Values from experiment

compound	resistivity (measured) [μΩ cm]
TiSe2 (P-3m1, 1e+20 carriers per cm³, C6 (CdI2 type), p-type, semimetal, in the basal plane, 298 K)	1320